Measured properties

Measurements on FeCl2(H2O)2 (approximate) yield a Néel temperature of 23 K.
Measurements on Ni2MnGa0.5Al0.5 (Pm-3m, B2, as-quenched, approximate value) yield a Néel temperature of 300 K.
By experiment, one obtains for CeCu3Fe4O12 (Im-3, A-site-ordered quadruple perovskite, coincides with Fe charge disproportionation) a Néel temperature of 270 K.
Measurements on FeOOH (γ) yield a Néel temperature of 75 K.
By experiment, one obtains for Ca3Fe2TiO8 a Néel temperature of 305 K.
Measurements on FeF3 (rhombohedral) yield a Néel temperature of 362 K.
Measurements on Nd0.45Sr0.55MnO3 (A-type antiferromagnetic) yield a Néel temperature of 220 K.
By experiment, one obtains for Nd0.5Sr0.5MnO3 a Néel temperature of 150 K.
By experiment, one obtains for CsNiCl3 (upper of two transitions) a Néel temperature of 4.8 K.
By experiment, one obtains for TlMnF3 (Pm-3m, cubic perovskite) a Néel temperature of 76 K.
Measurements on PrNi2B2C yield a Néel temperature of 4.3 K.
By experiment, one obtains for Rb2FeCl5(H2O) (Pnma) a Néel temperature of 10 K.
By experiment, one obtains for Tm (P63/mmc, hcp) a Néel temperature of 57 K.
Measurements on Ce2Zn17 yield a Néel temperature of 1.6 K.
Measurements on FeCr2S4 (NiAs type) yield a Néel temperature of 200 K.
By experiment, one obtains for GdBa2Cu3O7 (powder, Gd ordering) a Néel temperature of 2.2 K.
Measurements on MnF2 yield a Néel temperature of 68 K.
By experiment, one obtains for MnCl2(H2O)4 a Néel temperature of 1.7 K.
By experiment, one obtains for La2CuO4 a Néel temperature of 326 K.
Measurements on La2CuO4 (approximate, depends sensitively on stoichiometry) yield a Néel temperature of 280 K.
By experiment, one obtains for CeMg3 a Néel temperature of 4.1 K.
By experiment, one obtains for YbFeO3 (distorted perovskite) a Néel temperature of 627 K.
Measurements on Cr2O3 (rhombohedral) yield a Néel temperature of 310 K.
By experiment, one obtains for Rb2NiF4 a Néel temperature of 90 K.
Measurements on CePdAl yield a Néel temperature of 2.8 K.
By experiment, one obtains for Eu (first-order transition) a Néel temperature of 88 K.
Measurements on La2CuO4 (orthorhombic, approximate) yield a Néel temperature of 290 K.
Measurements on NpSb yield a Néel temperature of 198 K.
By experiment, one obtains for CoO (rock salt) a Néel temperature of 293 K.
Measurements on ZnCr2Se4 (polycrystal, spinel) yield a Néel temperature of 21 K.
By experiment, one obtains for LiCuVO4 (Imma, onset of incommensurate cycloidal (helimagnetic) order) a Néel temperature of 2.1 K.
By experiment, one obtains for FeCl2 (hexagonal) a Néel temperature of 24 K.